Values from experiment

| composition | heat capacity [J/(mol K)], lab-measured |
|---|---|
| AlP (298.15 K) | 42.04 |
| Al (298.15 K) | 24.35 |